## Eu2(SO4)3(H2O)8 (4f, ionization energy from vacuum level, main peak, for Eu)
Measured results
core-level binding energy: 16 eV

## As (3d5/2, for As)
Measured results
core-level binding energy: 42 eV

## LiBr (1s, for Li)
Measured results
core-level binding energy: 56.6 eV

## ZnO (Zn 2p, component in corrosion layer on steel, for Zn)
Measured results
core-level binding energy: 1021.7 eV

## V2GeC (1s, for C)
Measured results
core-level binding energy: 282 eV

## CsCl (2s1/2, for Cl)
Measured results
core-level binding energy: 269 eV

## Pb (5d3/2, for Pb)
Measured results
core-level binding energy: 20.2 eV

## Cd (3d5/2, for Cd)
Measured results
core-level binding energy: 404 eV

## WO3 (powder, monoclinic, W 4f7/2, W6+, for W)
Measured results
core-level binding energy: 35.6 eV

## Ag0.91Au0.09 (4f5/2, for Au)
Measured results
core-level binding energy: 87.5 eV

## NH4ReO4 (4f7/2, for Re)
Measured results
core-level binding energy: 46.2 eV

## As (3d, average of unresolved doublet, for As)
Measured results
core-level binding energy: 41 eV

## Si (2p, bulk, for Si)
Measured results
core-level binding energy: 99.2 eV

## CdSe (3d5/2, for Cd)
Measured results
core-level binding energy: 405.1 eV

## Te (4s, for Te)
Measured results
core-level binding energy: 169.4 eV

## KF (1s, for F)
Measured results
core-level binding energy: 684.5 eV